Experimental results

By experiment, one obtains for GaAs (effective value for photorefractive grating) a static permittivity of 13.2.

Measurements on MgF2 (film, at 0.1 kHz, thin film) yield a static permittivity of 4.9.

By experiment, one obtains for Pb(Mg0.3333Nb0.6667)0.71Ti0.29O3 (eps33, constant stress (free), [001] poled, along [001]) a static permittivity of 5400.

By experiment, one obtains for BaTiO3 (P4mm, tetragonal, clamped; literature values vary widely, along c) a static permittivity of 106.

Measurements on KCl0.47Br0.53 (at 100 kHz, 298 K) yield a static permittivity of 4.95.

By experiment, one obtains for H2O (ice, 271 K) a static permittivity of 94.

Measurements on Ba3Zn0.9Nb1.8Ga0.15Ta0.15O9 (ceramic, microwave frequency) yield a static permittivity of 37.

Measurements on Ga2O3 yield a static permittivity of 10.2.

By experiment, one obtains for LaAlO3 a static permittivity of 23.

Measurements on CaSO4 (polycrystal, anhydrite, at radio frequencies) yield a static permittivity of 6.5.

By experiment, one obtains for PbTiO3 (film, epitaxial, sputtered on MgO (100)) a static permittivity of 97.

By experiment, one obtains for AlN (at 10 GHz) a static permittivity of 8.9.

By experiment, one obtains for Ba4Sm1.8667Nd7.4667Ti18O54 (ceramic, microwave frequency) a static permittivity of 85.

By experiment, one obtains for Ba0.7Sr0.3TiO3 (amorphous, film, at 1 kHz, 96 nm pulsed-laser-deposited film) a static permittivity of 19.5.

Measurements on Mg2SiO4 (forsterite, 298 K) yield a static permittivity of 6.22.

Measurements on GaAs (300 K) yield a static permittivity of 12.91.